Reported measurements

[experimental] Ge (heavy-mass holes, 300 K): hole mobility = 1860 cm²/(V s)
[experimental] Si (bulk, approximate, 298 K): hole mobility = 450 cm²/(V s)
[experimental] InSb (purest material available, drift, 300 K): hole mobility = 1250 cm²/(V s)
[experimental] Cd0.2Hg0.8Te (multi-carrier analysis, sample with 4.8e15 electrons per cm3, Hall, 4.2 K): hole mobility = 76 cm²/(V s)
[experimental] GaAs (F-43m, zincblende, guide value, 300 K): hole mobility = 450 cm²/(V s)
[experimental] Sb2Se3 (film, weakly p-type): hole mobility = 42 cm²/(V s)
[experimental] Cu1.94S (4e+20 carriers per cm³, Hall, 298 K): hole mobility = 7 cm²/(V s)
[experimental] CdSe (F-43m, zincblende, intrinsic): hole mobility = 10 cm²/(V s)
[experimental] KNbO3 (trap-limited, Fe-doped): hole mobility = 0.006 cm²/(V s)
[experimental] SmB66 (Fm-3c, 2.7e+16 carriers per cm³, YB66 type, Hall, 300 K): hole mobility = 15 cm²/(V s)
[experimental] AlAs (F-43m, film, zincblende, Be-doped single-crystal MBE layer, 300 K): hole mobility = 105 cm²/(V s)
[experimental] Si (Fd-3m, diamond, high purity, Hall, 300 K): hole mobility = 345 cm²/(V s)
[experimental] InSb (approximate, depends on doping and preparation): hole mobility = 1250 cm²/(V s)
[experimental] PtSb2 (Pa-3, pyrite, p-type, Rh-doped, R_H = 0.422 cm3/As, Hall, 4.2 K): hole mobility = 1300 cm²/(V s)
[experimental] CdTe (p-type bulk, highest reported, approximate, Hall, 300 K): hole mobility = 70 cm²/(V s)
[experimental] PbSe (p-type, 300 K): hole mobility = 1000 cm²/(V s)
[experimental] InP (F-43m, 1e+19 carriers per cm³, zincblende, 77 K): hole mobility = 18 cm²/(V s)
[experimental] Se (hexagonal, 300 K): hole mobility = 17 cm²/(V s)
[experimental] GaAs (dopant concentration 1e17 cm-3, drift, 300 K): hole mobility = 220 cm²/(V s)
[experimental] InP (1.2e+18 carriers per cm³, p-type, Zn-doped, 300 K): hole mobility = 79.3 cm²/(V s)
[experimental] Te (P3121, 298 K): hole mobility = 1200 cm²/(V s)
[experimental] Ge (Hall, 298 K): hole mobility = 3500 cm²/(V s)
[experimental] HgTe (cubic, 300 K): hole mobility = 160 cm²/(V s)
[experimental] SiC (6H): hole mobility = 100 cm²/(V s)